Measured properties

According to lab measurements, Fe0.905Cr0.095 (for Fe, 923 to 1073 K) has an activation energy of diffusion of 305.6 kJ/mol. According to lab measurements, Cu0.55Zn0.45 (β-brass, below 1100 K, for Cu) has an activation energy of diffusion of 104 kJ/mol. According to lab measurements, Au (Fm-3m, fcc, for Au) has an activation energy of diffusion of 181 kJ/mol. In the laboratory, Fe0.85Pt0.15 (polycrystal, for Pt, 1053 to 1693 K) shows an activation energy of diffusion of 264.2 kJ/mol. According to lab measurements, Au (Fm-3m, fcc, for Au) has an activation energy of diffusion of 176.9 kJ/mol. In the laboratory, Ti (Im-3m, β, apparent value from coarsening in Ti-5Sn-3Y alloy, for Y, 1173 to 1273 K) shows an activation energy of diffusion of 247 kJ/mol. In the laboratory, Al2O3 (tritium as diffusing species, for H, 573 to 1273 K) shows an activation energy of diffusion of 132 kJ/mol. In the laboratory, UO2.02 (for O, 673 to 1073 K) shows an activation energy of diffusion of 87.8 kJ/mol. According to lab measurements, Ti (alpha, for Mn, in the basal plane, 878 to 1135 K) has an activation energy of diffusion of 189 kJ/mol. According to lab measurements, Ge (for Ge) has an activation energy of diffusion of 291 kJ/mol. According to lab measurements, Fe (γ, for N) has an activation energy of diffusion of 144 kJ/mol. According to lab measurements, LiF (for Li, 850 to 1000 K) has an activation energy of diffusion of 192 kJ/mol. In the laboratory, Be (polycrystal, for Nb, 1318 to 1513 K) shows an activation energy of diffusion of 359.6 kJ/mol. According to lab measurements, Cr2O3 (R-3c, α-alumina structure, for O) has an activation energy of diffusion of 423 kJ/mol. In the laboratory, Ag (for Fe, 992 to 1201 K) shows an activation energy of diffusion of 205 kJ/mol. According to lab measurements, Pt (interstitial solute, for H) has an activation energy of diffusion of 27 kJ/mol. According to lab measurements, Fe (α, for C) has an activation energy of diffusion of 80.2 kJ/mol. According to lab measurements, Fe0.8959Mn0.1041 (polycrystal, for Fe, 1263 to 1573 K) has an activation energy of diffusion of 275.5 kJ/mol. According to lab measurements, RbI (above 610 K, for Kr) has an activation energy of diffusion of 29.4 kJ/mol. According to lab measurements, Th (Im-3m, β (bcc), for O) has an activation energy of diffusion of 46 kJ/mol. In the laboratory, ThO2 (for Pa, 2073 to 2273 K) shows an activation energy of diffusion of 315.7 kJ/mol. According to lab measurements, NaAlSi3O8 (albite, diffusion of water, for H2O) has an activation energy of diffusion of 89 kJ/mol. In the laboratory, W (Im-3m, bcc, for O) shows an activation energy of diffusion of 100 kJ/mol. According to lab measurements, Fe0.65Mn0.35 (γ, chemical interdiffusion coefficient, for Mn, 1283 to 1523 K) has an activation energy of diffusion of 298.9 kJ/mol. According to lab measurements, Si (for Si, 1373 to 1573 K) has an activation energy of diffusion of 496.1 kJ/mol. According to lab measurements, Fe (α, for Mn, 973 to 1033 K) has an activation energy of diffusion of 234 kJ/mol. In the laboratory, Fe0.4Pt0.6 (polycrystal, for Pt, 1053 to 1693 K) shows an activation energy of diffusion of 280.9 kJ/mol. In the laboratory, V0.99Zr0.01 (polycrystal, for Zr, 1578 to 1888 K) shows an activation energy of diffusion of 376 kJ/mol. According to lab measurements, UO2 (for Kr, 1073 to 1873 K) has an activation energy of diffusion of 196.78 kJ/mol. According to lab measurements, Fe (Fm-3m, fcc, for Mn) has an activation energy of diffusion of 283 kJ/mol. In the laboratory, Cu (for Zn) shows an activation energy of diffusion of 189 kJ/mol. In the laboratory, Nb (for C, 1203 to 2073 K) shows an activation energy of diffusion of 158.7 kJ/mol.